Experimental results

compound, source, linear thermal expansion coefficient [10⁻⁶/K]
"Zr2(WO4)(PO4)2 (along c, 60 to 300 K)", experimental, -8.7
Dy2O3 (mean), experimental, 8.5
MoC (293 to 1273 K), experimental, 6.4
"Zr (P63/mmc, polycrystal, hcp, 100 K)", experimental, 4
"Y3Al5O12 (Ia-3d, garnet, Nd-doped laser crystal)", experimental, 8.3
KCl (873 K), experimental, 54.7
"Ti (commercial purity, typical value)", experimental, 8.82
"Lu2W3O12 (orthorhombic, along b, 400 to 923 K)", experimental, -2.2
"FeTe2 (along b, 300 K)", experimental, 46
"C (graphite, 298 to 1873 K)", experimental, 3.34
La0.6Sr0.4CoO3 (ceramic), experimental, 18.9
"La0.6Sr0.4Co0.2Fe0.8O3 (ceramic, includes chemical expansion from oxygen loss, in air, between room temperature and 900 C, oxygen content nominal)", experimental, 19.9
TiO (298 to 773 K), experimental, 9.06
"Al2O3 (ceramic, 99.7% Al2O3 substrate)", experimental, 5
"SiC (ceramic, pressureless sintered, density 3.10 g/cm3)", experimental, 4.3
"RbBr (Fm-3m, NaCl structure, 100 K)", experimental, 30